Experimental results

| formula | formation enthalpy [kJ/mol], measured |
|---|---|
| C60 (fullerene-C60, 298 K) | 2330 |